Experimental results

Experiment gives Ge (acceptor, Sb-compensated, for Cu) a defect level above the valence band of 0.04 eV.
Experiments find that GaAs (acceptor, complex center, for Si) has a defect level above the valence band of 0.1 eV.
Experiments find that GaAs (acceptor, for Cu-Cu pair) has a defect level above the valence band of 0.24 eV.
Experiment gives SiC (R3m, 15R, acceptor, one of several inequivalent sites, for Ga) a defect level above the valence band of 0.305 eV.
Experiments find that Si (acceptor, atomic configuration uncertain, for Cu) has a defect level above the valence band of 0.53 eV.
Experiment gives GaAs (F-43m, zincblende, acceptor, for Cd) a defect level above the valence band of 0.035 eV.
Experiments find that Ge (p-type, for Ni-H complex) has a defect level above the valence band of 0.154 eV.
Experiments find that Si (acceptor, ground state, for Ga) has a defect level above the valence band of 0.072 eV.
Experiments find that Si (B-line, ion-implanted, annealed 550-700 °C, for Si interstitial cluster) has a defect level above the valence band of 0.33 eV.
Experiments find that SiC (4H, Al impurity, p-type, attribution by the authors, for Al) has a defect level above the valence band of 0.2 eV.
Experiments find that GaAs (acceptor, for Cr, 300 K) has a defect level above the valence band of 0.7 eV.
Experiments find that Si (donor, <111> pair, for Fe-In pair) has a defect level above the valence band of 0.27 eV.